Laboratory data

Experiments find that SF6 has a bulk modulus of 2.6 GPa. Experiment gives GaAs (F-43m, zincblende) a bulk modulus of 75 GPa. Experiments find that SmS (approximate value) has a bulk modulus of 48 GPa. Experiment gives Cd a bulk modulus of 44 GPa. Experiments find that SiO2 (amorphous, 293 K) has a bulk modulus of 33 GPa. Experiments find that GaN (P63mc, wurtzite) has a bulk modulus of 210 GPa. Experiment gives BN (cubic) a bulk modulus of 382 GPa. Experiment gives Mg2SiO4 (forsterite (olivine), adiabatic) a bulk modulus of 129 GPa. Experiments find that MgSiO3 (orthorhombic perovskite, Hill average from single-crystal moduli) has a bulk modulus of 246 GPa. Experiment gives Na (Im-3m, bcc, extrapolated to 4.2 K from 78-195 K data, 4.2 K) a bulk modulus of 7.6 GPa. Experiments find that ZrP2O7 has a bulk modulus of 39 GPa. Experiments find that Be (polycrystal, grade I-701-H) has a bulk modulus of 115 GPa. Experiments find that Al (Fm-3m, fcc) has a bulk modulus of 79 GPa. Experiments find that CaF2 (polycrystal, cubic, 293 K) has a bulk modulus of 88 GPa. Experiment gives TbB6 (from elastic constants, 200 K) a bulk modulus of 205 GPa. Experiment gives Nb (298 K) a bulk modulus of 172 GPa. Experiments find that Be (isotropic) has a bulk modulus of 114 GPa. Experiment gives GdMnO3 (orthorhombic) a bulk modulus of 190 GPa. Experiment gives KAlSi3O8 (orthoclase) a bulk modulus of 54 GPa. Experiment gives Ar (solid, isothermal, 77 K) a bulk modulus of 1.3 GPa. Experiment gives CaWO4 (scheelite, adiabatic, 298 K) a bulk modulus of 76 GPa. Experiment gives Al2O3 (R-3c, ceramic, α, 99.9% pure, 3.99 g/cm3, grain size 15-45 um) a bulk modulus of 234 GPa. Experiments find that CsF has a bulk modulus of 25 GPa. Experiments find that Ca3Cr2(SiO4)3 (Ia-3d, uvarovite) has a bulk modulus of 165 GPa.